Reported measurements

| compound | thermal conductivity [W/(m K)], experimental |
|---|---|
| Si (amorphous, film) | 1.44 |
| Al0.9645Mg0.0355 (at solidus, along solidification direction, 879 K) | 183 |
| KI (polycrystal, pressed at 8,000 atm, 83 K) | 12.1 |
| SiB4 (R-3m, polycrystal, boron-carbide type, 773 K) | 4.7 |
| LiSrGaF6 (Cr-doped laser crystal, along a, 298 K) | 3.4 |
| In2O3 (Ia-3, cubic bixbyite, 298 K) | 13.09 |
| Si (373 K) | 110 |
| Ag6In4.4Sb61Te28.6 (film, crystalline) | 1.6 |
| Ta (Im-3m, bcc, 300 K) | 60.7 |
| Fe3Si (BiF3 type (D03)) | 17 |
| Na (polycrystal, 200 K) | 149 |
| Ru (in the basal plane, 1200 K) | 77 |